{"formula": "Si (p-type diffused guard ring, heavily doped, with Mo)", "source": "measured", "Schottky barrier for holes [eV]": 0.42}
{"formula": "GaSb (excess group-V element expected at interface, with Au)", "source": "measured", "Schottky barrier for holes [eV]": 0.1}
{"formula": "InP ((100) face, p-type, chemically etched surface, ideality factor 1.30, with Al, 300 K)", "source": "measured", "Schottky barrier for holes [eV]": 0.89}
{"formula": "In0.53Ga0.47As (5e+18 carriers per cm³, effective barrier, as-deposited Pt/Ti contact, Zn-doped p-type, thermionic emission analysis, with Ti)", "source": "measured", "Schottky barrier for holes [eV]": 0.13}
{"formula": "InAs (vacuum-cleaved and chemically prepared surfaces, with Au, 77 K)", "source": "measured", "Schottky barrier for holes [eV]": 0.47}
{"formula": "SiC (P63mc, 6H, p-type, with Au)", "source": "measured", "Schottky barrier for holes [eV]": 1.37}
{"formula": "SiC (P63mc, (0001) face, 4H, p-type, contact annealed at 500 C, with Ti0.58W0.42)", "source": "measured", "Schottky barrier for holes [eV]": 1.66}
{"formula": "GaAs (p-type, with Au)", "source": "measured", "Schottky barrier for holes [eV]": 0.5}